Laboratory data

By experiment, one obtains for Si (donor, ground state 1s(E+T2), for Li) a defect level below the conduction band of 33.02 meV.
By experiment, one obtains for SiC (cubic, donor, isolated N on C site, for N) a defect level below the conduction band of 54 meV.
Measurements on Si (donor, excited state 1s(E), for P) yield a defect level below the conduction band of 32.6 meV.
Measurements on InSb (donor, for Te) yield a defect level below the conduction band of 0.6 meV.
By experiment, one obtains for SiC (P63mc, 6H, donor, hexagonal (h) site, for N) a defect level below the conduction band of 81 meV.
By experiment, one obtains for CdS (donor, cation site, for Al) a defect level below the conduction band of 33 meV.
Measurements on GaAs0.1P0.9 (film, deep donor, apparent thermal activation energy, distorted by hole emission, tentative assignment, N-doped, Zn-implanted stressed diode, for P antisite on Ga site) yield a defect level below the conduction band of 930 meV.
By experiment, one obtains for SiC (P63mc, 6H, donor, h site, for N) a defect level below the conduction band of 80 meV.
By experiment, one obtains for GaP (donor, at infinite dilution, for Te) a defect level below the conduction band of 93 meV.
Measurements on SiC (P63mc, 4H, donor, dopant activation energy, ion-implanted, for P) yield a defect level below the conduction band of 53 meV.
Measurements on GaAs (donor, on Ga site, for Ge) yield a defect level below the conduction band of 5.908 meV.
Measurements on GaN (donor, Ga site; measured 1s-2p spacing plus calculated 2p binding energy, for Si) yield a defect level below the conduction band of 30.6 meV.
Measurements on Si (isolated double donor, +/2+, 1s(A1) ground state, for Se) yield a defect level below the conduction band of 593.3 meV.
Measurements on Ge (donor, for Sb, 9 K) yield a defect level below the conduction band of 9.6 meV.
By experiment, one obtains for ZnSe (donor, for F) a defect level below the conduction band of 29.3 meV.
By experiment, one obtains for SiC (P63mc, 4H, donor, cubic C site, for N) a defect level below the conduction band of 126 meV.